Reported measurements

formula, source, density [g/cm³]
Li2ZrO3 (tetragonal), experimental, 3.51
"Ag2FeSnS4 (hocartite, tetragonal)", experimental, 4.77